Laboratory data

| formula | heat of adsorption [kJ/mol], measured |
|---|---|
| W (polycrystal, zero coverage limit, for CO, 298 K) | 420 |